Laboratory data

## BaI2 (C23)
Experimental results
unit cell: a = 8.92 Å, b = 10.7 Å, c = 5.3 Å

## Al0.3CoFeCrNi (Fm-3m, polycrystal, fcc)
Experimental results
unit cell: a = 3.59 Å

## Mo2N1.06 (powder, orthorhombically distorted γ-Mo2N)
Experimental results
unit cell: a = 4.18 Å, b = 4.12 Å, c = 4.05 Å

## Cu5O2(PO4)2 (triclinic)
Experimental results
unit cell: a = 7.6 Å, b = 5.3 Å, c = 5.2 Å

## Ga3Hf (I4/mmm, D022)
Experimental results
unit cell: a = 3.88 Å, c = 9.03 Å

## Ni3C (hcp)
Experimental results
unit cell: a = 2.65 Å

## GdB4
Experimental results
unit cell: a = 7.13 Å

## Cs2Hg6S7 (tetragonal, 215 K)
Experimental results
unit cell: a = 14.06 Å, c = 4.19 Å

## TaB2 (P6/mmm, AlB2 type)
Experimental results
unit cell: a = 3.1 Å, c = 3.23 Å

## Ca2Al(OH)7(H2O)2.5 (double-layer, similar to C6, c is the layer spacing)
Experimental results
unit cell: c = 7.58 Å

## BaNd2Se4 (I-43d, Th3P4 type)
Experimental results
unit cell: a = 9.12 Å

## (UO2)TiNb2O8
Experimental results
unit cell: a = 7.28 Å, b = 12.62 Å, c = 16.02 Å

## Ni50Mn25Ga20Fe5 (Fm-3m, polycrystal, L2_1 austenite, as-spun fibre, nominal composition, coexisting with martensite, 298 K)
Experimental results
unit cell: a = 5.82 Å

## PbTe (Fm-3m, cubic)
Experimental results
unit cell: a = 6.5 Å

## LiMn(H2O)2(BP2O8)(H2O) (hexagonal)
Experimental results
unit cell: a = 9.58 Å, c = 15.86 Å

## P3N3Cl6
Experimental results
unit cell: a = 14.15 Å, b = 6.2 Å, c = 13.07 Å